compound & method & Poisson's ratio \\
\hline
Hf (polycrystal, 97% Hf, 2.8% Zr) & experiment & 0.3 \\
Au (rolled, annealed) & experiment & 0.42 \\